Laboratory data

Measurements on Au (fcc) yield a vacancy migration energy of 0.78 eV.

Measurements on KCl (enthalpy at elevated temperatures, for Cl) yield a vacancy migration energy of 0.85 eV.